Measured properties

compound & method & linear thermal expansion coefficient [10⁻⁶/K] \\
\hline
Al2O3 (FP fiber) & experiment & 8.3 \\
CoF2 (P42/mnm, rutile, along c, 298 K) & experiment & 3.9 \\
Pt (mean from room temperature to an upper limit between 100 and 390 C) & experiment & 9 \\
ScC (cubic) & experiment & 11 \\
Mg (approximate value) & experiment & 25 \\
La0.85Sr0.15Ga0.9Mg0.1O3 (orthorhombic, along a, 298 to 673 K) & experiment & 11 \\
KF (Fm-3m, NaCl structure, 100 K) & experiment & 19 \\
BeO (mean linear, 273 to 1273 K) & experiment & 9 \\
C (polycrystal, graphite, pyrolytic graphite, highly oriented, processed below 2500 C, along c, 533 K) & experiment & 19 \\
Ge (Fd-3m, diamond, 298 K) & experiment & 5.7 \\
Ge0.25Se0.75 (amorphous) & experiment & 23 \\
CaAl12O19 (273 to 1073 K) & experiment & 8.8 \\
NdBa0.5Sr0.5Co2O5.49 (P4/mmm, ceramic, layered double perovskite, in air, includes lattice oxygen loss, 303 to 1073 K) & experiment & 23 \\
W (Im-3m, bcc, 298 to 2773 K) & experiment & 5.9 \\
Si3N4 (ceramic, purity above 97%, typical catalogue value, 273 to 1273 K) & experiment & 3.3 \\
SiC (298 to 1273 K) & experiment & 5.1 \\
SiC (6H, high temperature, along a) & experiment & 4.2 \\
PbSe (Fm-3m, rock-salt, 300 K) & experiment & 20 \\
Al2O3 (reinforcement) & experiment & 8.3 \\
Ag (commercial high purity, 298 K) & experiment & 20 \\
SiC (4H, in the basal plane) & experiment & 4.2 \\
ZrO2 (tetragonal, 253 to 873 K) & experiment & 8.6 \\
Rh2O3 (along c, 300 K) & experiment & 5.2 \\
Be (P63/mmc, hcp, in the basal plane, 293 K) & experiment & 12 \\